Experimental results

In2O3 (Ia-3, film, 3.2e+19 carriers per cm³, bixbyite, undoped, sputtered at 200 C, oxygen-deficient, optical transmission) by measurement -> optical gap 3.6 eV
Te (A8, direct, 0 K) by measurement -> optical gap 0.3 eV
BaTiO3 (amorphous, film, direct allowed, as deposited, 165 nm thick, predominantly amorphous, transmittance Tauc plot) by measurement -> optical gap 3.9 eV
C0.5H0.5 (amorphous, film, a-C:H, rf-PECVD) by measurement -> optical gap 1.6 eV
Si0.55Ge0.45 (amorphous, film, hydrogenated (about 10 at.% H), E04 gap (absorption 10^4 cm-1), photothermal deflection spectroscopy) by measurement -> optical gap 1.6 eV
CdS (film, chemical bath deposited on PET) by measurement -> optical gap 2.3 eV
Zn2In2S5 (hexagonal, fundamental absorption edge, 77 K) by measurement -> optical gap 2.6 eV
Si0.8H0.2 (amorphous, film, a-Si:H, reactively sputtered, 20 at.% H, Tauc extrapolation) by measurement -> optical gap 1.9 eV